Reported measurements

| compound | Young's modulus [GPa], experimental |
|---|---|
| SiO2 (amorphous, fused quartz) | 74 |